Si6O3H6 possesses a band gap of around 2.6 eV. Mg2CoH5 is known to have a band gap of about 2.0 eV.